Laboratory data

Q: What thermal conductivity has been measured for CaSO4 (anhydrite, average of literature measurements, mostly 20-35 C, 298 K)?
A: 5.1 W/(m K).

Task: give the experimental result for Mg0.78Fe0.22SiO3 (polycrystal, bronzite, 298 K).
Answer: thermal conductivity 4.16 W/(m K)

Q: What thermal conductivity has been measured for NH4H2PO4 (I-42d, in the basal plane)?
A: 1.26 W/(m K).

Q: What thermal conductivity has been measured for Cd (77 K)?
A: 107 W/(m K).